Measurements on K0.66Na0.26(AlO2)(SiO2)1.31 (zeolite X, zero coverage, evacuated at 400 C, partly decationized, for C2H4) yield a heat of adsorption of 7.8 kcal/mol.